Measured properties

Experiments find that V (673 K) has a linear thermal expansion coefficient of 10 10⁻⁶/K.